formula	electron mobility (experimental) [cm²/(V s)]
InP (semi-insulating, Fe-doped, annealed 48 h at 750 C in P, Hall)	1650
ZnO (film, 3.5e+19 carriers per cm³, wurtzite, n-type, MOCVD film on sapphire)	13.21
Ga2O3 (β)	180
ZnO (film, 4.6e+19 carriers per cm³, Al-doped (1.2 wt%), RF sputtered, annealed)	11
ZnO (film, 6.7e+20 carriers per cm³, heavily Sc-doped, 2.5%, Hall)	30.1
Ga2O3 (4.8e+17 carriers per cm³, β, optical mobility from plasma broadening, taking m*=0.28; n-type, unintentionally doped, along b)	35
ZnSe (film, 1e+15 carriers per cm³, n-type, epitaxial on semi-insulating GaAs, Hall factor taken as 1, Hall, 300 K)	382
GaAs (film, 3.8e+18 carriers per cm³, n-type, Si-doped epitaxial layer, 77 K)	1760
GaAs (minority carriers, p-type, doping above 1e18 cm-3)	1000
GaAs (cubic, 300 K)	8500
PbTe	1730
Cd0.85Zn0.15Te (F-43m, zincblende, 300 K)	1350